{"formula": "MgF2 (film, average over 0.12-5 um)", "source": "experimental", "refractive index": 1.4}